Experiment gives (XeF2)(XeF4) a unit cell of a = 6.64 Å, b = 7.33 Å, c = 6.4 Å.